For ZrW₂O₈, the energy gap is about 4.0 eV. Eg(K₃WO₃F₃) = 4.3 eV. WO₃ exhibits an energy gap of around 2.7 eV. For Tc₃W₂, the energy gap is zero.